CdTe (F-43m, zincblende, A exciton, low temperature) | experimental | exciton binding energy 0.01 eV
AgBr (indirect exciton, 4.2 K) | experimental | exciton binding energy 0.022 eV
NaCl (Frenkel exciton, gap minus lowest exciton energy) | experimental | exciton binding energy 0.9 eV